composition, source, piezoelectric coefficient e15 [C/m²]
"Ba0.917Ca0.083TiO3 (ceramic, poled, transversely isotropic)", experimental, 10.9